Values from experiment

Measurements on KMnF3 (monoclinic, distorted perovskite, pseudocubic perovskite cell, 78 K) yield a unit cell of b = 4.171 Å.
By experiment, one obtains for Mn1.65Zn0.9Sn0.45O4 (I41/amd, hausmannite type, face-centred tetragonal cell, a' = a*sqrt2; quenched from 1100 C) a unit cell of a = 8.393 Å.
Measurements on PuNi5 (CaZn5 type, Ni-rich) yield a unit cell of a = 4.861 Å, c = 3.982 Å.
By experiment, one obtains for TiB2 a unit cell of a = 3.026 Å, c = 3.213 Å.
By experiment, one obtains for FeAs (oP8) a unit cell of a = 6.03 Å.
By experiment, one obtains for N (α, cubic, 4.2 K) a unit cell of a = 5.644 Å.
By experiment, one obtains for Pb2Cu(AsO4)(CrO4)(OH) (fornacite) a unit cell of b = 5.91 Å, c = 17.46 Å.
By experiment, one obtains for (La0.925Ba0.075)2CuO4 (I4/mmm, K2NiF4 type, tetragonal) a unit cell of c = 13.31 Å.
By experiment, one obtains for Na82.5Ca33K16.5(Si99Al99O396)(SO4)33(H2O)6 (fantappièite) a unit cell of a = 12.874 Å, c = 87.215 Å.
By experiment, one obtains for DyK(PO3)4 (type III) a unit cell of a = 7.97 Å, b = 8.47 Å, c = 7.31 Å.
Measurements on PtSbBi (Pa-3, pyrite, 298 K) yield a unit cell of a = 6.57 Å.
By experiment, one obtains for LiNbO3 (trigonal) a unit cell of a = 5.138 Å, c = 13.848 Å.